{"formula": "Hf (α, for C)", "source": "measured", "activation energy of diffusion [eV]": 3.235}
{"formula": "Pd (Fm-3m, fcc, lattice self-diffusion, for Pd)", "source": "measured", "activation energy of diffusion [eV]": 2.76}
{"formula": "Li2SO4 (face-centred cubic, for Na, 863 to 1093 K)", "source": "measured", "activation energy of diffusion [eV]": 0.3144}
{"formula": "NiO (tracer self-diffusion, for Ni)", "source": "measured", "activation energy of diffusion [eV]": 2.56}
{"formula": "Au (for H, 770 to 1200 K)", "source": "measured", "activation energy of diffusion [eV]": 0.2447}
{"formula": "H2O (hexagonal ice, for O)", "source": "measured", "activation energy of diffusion [eV]": 0.63}
{"formula": "GaAs (film, Be concentration in the 10^18 cm-3 range, for Be, 873 to 1273 K)", "source": "measured", "activation energy of diffusion [eV]": 1.95}
{"formula": "Si (neutral-defect term of the doping-dependent diffusivity, for As)", "source": "measured", "activation energy of diffusion [eV]": 3.44}
{"formula": "Si (for Li, 573 to 823 K)", "source": "measured", "activation energy of diffusion [eV]": 0.66}
{"formula": "InSb (for Fe, 713 to 783 K)", "source": "measured", "activation energy of diffusion [eV]": 0.25}
{"formula": "ZnSe (powder, 0.1 atm Zn vapor, for Zn, 993 to 1073 K)", "source": "measured", "activation energy of diffusion [eV]": 3.45}
{"formula": "Si (for O, 673 to 1673 K)", "source": "measured", "activation energy of diffusion [eV]": 2.5498}
{"formula": "NaCl (for Co, 873 to 1023 K)", "source": "measured", "activation energy of diffusion [eV]": 1.06}
{"formula": "Nb (Im-3m, bcc, self-diffusion, component assigned to divacancy mechanism, for Nb)", "source": "measured", "activation energy of diffusion [eV]": 5.41}
{"formula": "Si (for B)", "source": "measured", "activation energy of diffusion [eV]": 3.42}
{"formula": "Si (N pair, for N)", "source": "measured", "activation energy of diffusion [eV]": 2.8}
{"formula": "Ni (Fm-3m, fcc, for Ni)", "source": "measured", "activation energy of diffusion [eV]": 2.8967}
{"formula": "Ge (interstitial diffusion, for Li)", "source": "measured", "activation energy of diffusion [eV]": 0.51}
{"formula": "GaAs (slow component, near-surface region, for Ag, 773 to 1073 K)", "source": "measured", "activation energy of diffusion [eV]": 1.5}
{"formula": "Ni3Sn2 (P63/mmc, B8_2, for Sn, along c)", "source": "measured", "activation energy of diffusion [eV]": 2.93}
{"formula": "Ni0.58Al0.42 (β, for In, 1273 to 1673 K)", "source": "measured", "activation energy of diffusion [eV]": 1.761}
{"formula": "SiO2 (amorphous, silica glass, for Cl2, 1433 to 1973 K)", "source": "measured", "activation energy of diffusion [eV]": 2.2116}
{"formula": "SiC (with D0 = 0.2 cm2/s, for Al)", "source": "measured", "activation energy of diffusion [eV]": 4.9}
{"formula": "Cd (volume diffusion, for Cd)", "source": "measured", "activation energy of diffusion [eV]": 0.801}